Reported measurements

By experiment, one obtains for BaLa0.5Nb0.5O3 (ceramic, microwave frequency) a static permittivity of 45. Measurements on Ca0.65La0.35Ti0.65Ga0.35O3 (ceramic, at microwave frequency) yield a static permittivity of 47. By experiment, one obtains for NaNO2 (orthorhombic, unclamped, along axis 1) a static permittivity of 7.4. Measurements on Bi0.992Gd0.008NbO4 (ceramic, at 4.3 GHz) yield a static permittivity of 43.8. Measurements on Ba3MgTa2O9 (ceramic, perovskite, microwave, about 10 GHz, 1-2 mol% Mn added) yield a static permittivity of 25. By experiment, one obtains for SiO2 (amorphous, 10^2 to 10^10 Hz, 298 K) a static permittivity of 3.78. Measurements on MgO (cubic, at 9.5 GHz, 298 K) yield a static permittivity of 10. Measurements on Ba4Sm9.3333Ti16.2Sn1.8O54 (ceramic, microwave frequency) yield a static permittivity of 68. By experiment, one obtains for Ba2Ti9O20 (ceramic, at about 4 GHz) a static permittivity of 39.5. Measurements on SiO2 yield a static permittivity of 4.6. By experiment, one obtains for Ca0.8Li0.1Nd0.1TiO3 (ceramic, at microwave (GHz) frequency) a static permittivity of 134. Measurements on SiO2 (amorphous, vitreous silica, at 8600 MHz, high hydroxyl, low alkali, 298 K) yield a static permittivity of 3.78.